Values from experiment

formula & method & unit cell \\
\hline
PaO2 (fcc) & experiment & a = 5.5 Å \\
CsBi2Ti2TaO10 (P-4) & experiment & a = 3.86 Å, c = 15.59 Å \\
SmNiSi2 (CeNiSi2 type) & experiment & a = 4.07 Å, b = 16.42 Å, c = 4 Å \\
LiAlSi2O6 (high-temperature quartz type (β-eucryptite type) solid solution, from natural spodumene, hexagonal cell with doubled c axis) & experiment & a = 5.22 Å, c = 10.92 Å \\
HoNi2B2C (I4/mmm, 298 K) & experiment & a = 3.53 Å \\
Ti (P63/mmc, α, hcp, phase stable below 880 C) & experiment & a = 2.95 Å, c = 4.72 Å \\
Ho5Co6Sn18 (I41/acd, polycrystal, Tb5Rh6Sn18 type, 298 K) & experiment & a = 13.56 Å, c = 27.03 Å \\
CaC2 (CaC2-III, monoclinic) & experiment & a = 8.36 Å, b = 4.2 Å, c = 11.25 Å \\
Na2Cu(CO3)2 (powder, juangodoyite) & experiment & a = 6.17 Å, b = 8.17 Å \\
Ti0.55Os0.45 (Pm-3m, CsCl) & experiment & a = 3.09 Å \\
NH4ClO4 (F-43m, cubic KClO4 type, form stable above 240 C) & experiment & a = 7.7 Å \\
TlCl (Pm-3m, CsCl type) & experiment & a = 3.86 Å \\
Cu2CdGeSe4 (F-43m, sphalerite type) & experiment & a = 5.66 Å \\
H6Pb10Al20(PO4)12(SO4)5(OH)40(H2O)11 (orpheite, trigonal) & experiment & a = 7 Å, c = 16.72 Å \\
CaPt2 (Fd-3m, MgCu2 type) & experiment & a = 7.62 Å \\
U (β, high-temperature phase) & experiment & a = 10.76 Å, c = 5.65 Å \\